Values from experiment

compound & method & linear thermal expansion coefficient [10⁻⁶/K] \\
\hline
NbB2 (mean coefficient) & experiment & 7.3 \\
CaWO4 (along c, 300 K) & experiment & 19 \\
LiIO3 (in the basal plane, 200 K) & experiment & 21 \\
Al2O3 (in the basal plane, 273 to 1400 K) & experiment & 8 \\
BeO (ceramic, 99.5% pure, 298 to 1273 K) & experiment & 9 \\
Cu (800 K) & experiment & 20 \\
SiC (β) & experiment & 3.9 \\
Al0.997Zr0.003 (polycrystal, rapidly quenched foil, 1.0 wt% Zr, 293 K) & experiment & 22 \\
SiO2 (quartz, mean linear coefficient) & experiment & 12 \\
Al2O3 (R-3c, α (corundum), 273 to 1273 K) & experiment & 8.4 \\
Rb (Im-3m, bcc) & experiment & 88 \\
Ti3GeC2 (along c) & experiment & 9.7 \\
LiI (223 K) & experiment & 55 \\
Mg (along a, 400 K) & experiment & 27 \\
LuAlO3 (perovskite, approximate average of literature data, along b, 298 K) & experiment & 10 \\
Ag0.964Sb0.036 (well-annealed alloy, 4 wt% Sb, provisional, 293 K) & experiment & 20 \\
(La0.75Sr0.25)0.95Cr0.5Mn0.5O3 (mean, at 5e-21 to 3e-14 atm O2, oxygen-deficient, 923 to 1223 K) & experiment & 12 \\
Si3N4 (ceramic, sintered) & experiment & 2.8 \\
Y2(WO4)3 (orthorhombic, along b, 15 to 1073 K) & experiment & -2.5 \\
Al2O3 (corundum, ruby, Cr-doped, along c) & experiment & 5.3 \\
CdSe (P63mc, wurtzite, along c, 300 K) & experiment & 3 \\
Be (polycrystal, 153 to 273 K) & experiment & 8.1 \\
Al2O3 (ceramic, 99.5% Al2O3 substrate, 298 to 1273 K) & experiment & 8.3 \\
MnF2 (P42/mnm, polycrystal, rutile, mean coefficient, pressed compact, 298 to 723 K) & experiment & 10 \\